Measured properties

Experiment gives SrAl1.5ErSi2.5O1.5N5.5 (hexagonal) a unit cell of a = 6.065 Å, c = 9.86 Å. Experiments find that OsAsSe (arsenopyrite type, 298 K) has a unit cell of b = 6.082 Å. Experiment gives ScF3 (cubic) a unit cell of a = 4.01 Å. Experiment gives Nb2O5 (α, monoclinic) a unit cell of a = 21.2 Å, b = 3.824 Å, c = 19.39 Å. Experiments find that NH4BF4 (F-43m, cubic, high-temperature phase, above 236 C) has a unit cell of a = 7.55 Å. Experiment gives FeO(OH) (lepidocrocite) a unit cell of a = 3.08 Å, b = 12.5 Å, c = 3.87 Å. Experiments find that Gd6Si2.5S14 (Dy6Ge2.5S14 type) has a unit cell of a = 9.87 Å, c = 5.71 Å. Experiments find that PuO2 (stoichiometric, O/M 2.00, before reaction) has a unit cell of a = 5.394 Å. Experiments find that K (bcc, 293 K) has a unit cell of a = 5.334 Å. Experiment gives Ni3S4 (cF56) a unit cell of a = 9.47 Å. Experiment gives GdFeO3 (ceramic, perovskite, second phase in sintered Co-Gd ferrite) a unit cell of a = 5.346 Å, b = 5.6 Å, c = 7.66 Å. Experiment gives Ba2Fe0.7Ga0.3MoO6 (polycrystal, double perovskite) a unit cell of a = 8.011 Å. Experiment gives TlTe (I4/mcm, tetragonal) a unit cell of a = 12.94 Å, c = 6.158 Å. Experiments find that Hg2Cl2 (powder, 533 K) has a unit cell of a = 4.498 Å, c = 10.871 Å. Experiments find that K2Pt(CN)4Br0.3(H2O)3 (P4mm) has a unit cell of a = 9.907 Å, c = 5.78 Å. Experiments find that Nb5Ge3 (P63/mcm, β, Mn5Si3 type) has a unit cell of a = 7.718 Å, c = 5.37 Å. Experiment gives ScEr3S6 (monoclinic) a unit cell of a = 10.74 Å, b = 11.04 Å, c = 3.82 Å. Experiment gives InSn2Bi3Se8 (monoclinic) a unit cell of a = 13.557 Å, b = 4.13 Å, c = 15.252 Å. Experiments find that N2O5 (P63/mmc, 213 K) has a unit cell of a = 5.41 Å, c = 6.57 Å. Experiment gives CaS (Fm-3m, rocksalt) a unit cell of a = 5.69 Å. Experiment gives Sr3Al3Si13O2N21 (powder, monoclinic) a unit cell of a = 14.756 Å, b = 7.463 Å, c = 9.035 Å. Experiment gives SmMn2Ge2 (I4/mmm, CeAl2Ga2 type) a unit cell of a = 4.062 Å, c = 10.896 Å. Experiment gives Mg2MnCl6(H2O)12 (P-3) a unit cell of a = 9.74 Å, c = 11.33 Å. Experiments find that Ti (P63/mmc, hexagonal (α), iodide-process metal, 293 K) has a unit cell of a = 2.953 Å.